Measured properties

composition, source, diffusion prefactor D0 [cm²/s]
"BeO (for Be, 1763 to 2033 K)", lab-measured, 0.0013
"Mn0.35Pt0.65 (Pm-3m, L1_2 (Cu3Au type), Mn-rich, structural vacancies, for Mn, 1023 to 1283 K)", lab-measured, 2.3e-10
"U (γ, for H, 1020 to 1250 K)", lab-measured, 0.019
"Pt (for Pt, 1523 to 1998 K)", lab-measured, 0.22
"Zr (β, high-energy term of two-exponential fit, for Mo, 1173 to 1873 K)", lab-measured, 2.6
"Mo (Im-3m, bcc, second term of two-exponential fit, for Mo, 1363 to 2723 K)", lab-measured, 139
"RbI (337 C to melting point, for Kr)", lab-measured, 0.0016
"Zr (α, for O, 673 to 1773 K)", lab-measured, 5.4
"Ti (polycrystal, β, low-energy term of two-exponential fit, for V, 1173 to 1813 K)", lab-measured, 0.001
"Si3N4 (polycrystal, for N)", lab-measured, 0.01
"Fe (δ, for H, 1667 to 1811 K)", lab-measured, 0.0011
"Nb (bcc, dilute solution, for O)", lab-measured, 0.02
"Mg2SiO4 (olivine, for Ca, 1473 to 1673 K)", lab-measured, 73
"Fe (Fm-3m, polycrystal, γ, for Be, 1373 to 1623 K)", lab-measured, 0.1
"Si (singly negative vacancy component, intrinsic diffusion, for As)", lab-measured, 12
"Sn (for Au, in the basal plane, 408 to 498 K)", lab-measured, 0.16
"PbTe (Fm-3m, rock-salt, for Te, 773 to 1073 K)", lab-measured, 2.6e-06
"Fe (α, below 1800 K, for H)", lab-measured, 0.00075
"KI (for I, 730 to 950 K)", lab-measured, 0.0012
"Ca (for C, 823 to 1073 K)", lab-measured, 3.2e-05
"GaAs (film, Si delta-doped layer on (001), donor Si, for Si)", lab-measured, 0.0004
Fe (for C), lab-measured, 0.02
"Ag2Se (polycrystal, for Ag, 423 to 553 K)", lab-measured, 0.00021
"Si (interstitial Mn, combined fit to two data sets, for Mn, 287 to 1473 K)", lab-measured, 0.0016
"Fe0.95Si0.05 (α, chemical interdiffusion, for Si, 1073 to 1673 K)", lab-measured, 17
"Si (for Se, 1323 to 1523 K)", lab-measured, 0.95
"Ag0.9911Sb0.0089 (for Sb, 843 to 983 K)", lab-measured, 0.17
"Ag (for Xe, 773 to 1073 K)", lab-measured, 0.036
"GaAs (film, epitaxial, for Zn)", lab-measured, 0.00063
"RbBr (for Kr, 460 to 600 K)", lab-measured, 4e+07
"ZnO (for Cu, 1373 to 1523 K)", lab-measured, 2e+07
"CsI (for Xe, 420 to 770 K)", lab-measured, 0.57